Q: What unit cell has been measured for Al8N6O3 (16H)?
A: a = 3.06 Å, c = 43.07 Å.

Task: give the experimental result for KSmGeSe4 (monoclinic).
Answer: unit cell a = 6.77 Å, b = 6.99 Å, c = 8.96 Å

Q: What unit cell has been measured for (NH4)4Mn9B2(OH)2(HPO4)4(PO4)6 (monoclinic, 173 K)?
A: a = 32.6 Å, b = 10.62 Å, c = 10.72 Å.

Task: give the experimental result for CsAg(PO3)2.
Answer: unit cell a = 7.4 Å, b = 13.6 Å, c = 6.43 Å

Q: What unit cell has been measured for LiNi0.5Co0.5O2 (trigonal)?
A: a = 2.83 Å, c = 14.11 Å.

Q: What unit cell has been measured for Ni5P4 (Ni5P4 type)?
A: c = 11.03 Å.

Q: What unit cell has been measured for YInAu (P-62m, powder, Fe2P type)?
A: c = 3.92 Å.

Task: give the experimental result for Tb2(OH)4SO4 (powder).
Answer: unit cell a = 13.87 Å, b = 3.64 Å, c = 6.27 Å